According to lab measurements, NiMn0.02Fe1.9O4 (ceramic) has a Curie temperature of 585 °C.

In the laboratory, NiFe2O4 (spinel) shows a Curie temperature of 575 °C.

In the laboratory, Li0.8Zn0.1Fe1.25Mn0.02Ti0.7Al0.15O4 (ceramic) shows a Curie temperature of 172 °C.

According to lab measurements, Fe3C (Pnma, cementite) has a Curie temperature of 186 °C.

According to lab measurements, Co3C has a Curie temperature of 237 °C.

According to lab measurements, Fe3C (cementite, approximate) has a Curie temperature of 186 °C.

In the laboratory, Mg0.85Mn0.45Fe1.7O4 (Fd-3m, ceramic, spinel) shows a Curie temperature of 275 °C.

According to lab measurements, Ba0.75Ca0.25Fe11.6Zn0.2Ti0.2O19 (powder) has a Curie temperature of 366 °C.

According to lab measurements, Ni50.7Mn26.1Ga23.1 has a Curie temperature of 104 °C.

In the laboratory, BaZn2Fe16O27 (P63/mmc, W-type hexaferrite) shows a Curie temperature of 375 °C.

In the laboratory, Mg1.0133Fe1.98V0.0067O4 (Fd-3m, ceramic, spinel, quenched from 900 C) shows a Curie temperature of 295 °C.

According to lab measurements, Zr2Co11 has a Curie temperature of 500 °C.

In the laboratory, BaFe11.2Co0.4Zr0.4O19 (powder, M-type hexaferrite, treated at 975 C) shows a Curie temperature of 343 °C.

According to lab measurements, Tb has a Curie temperature of -50 °C.

According to lab measurements, Fe0.971Si0.029 (1.5% Si by weight) has a Curie temperature of 760 °C.

According to lab measurements, Ni0.468Fe0.532 has a Curie temperature of 440 °C.